Measured properties

ZnS (P63mc, wurtzite, natural mineral) | experimental | density 4.1 g/cm³
Ca5(PO4)3F (fluorapatite) | experimental | density 3.2 g/cm³